The band-gap energy is 3.1 eV for La3Ge2S8I, 1.65 eV for GeS, 0 eV for CeNiGe2 and 0.6 eV for Cr2Ge2Te6.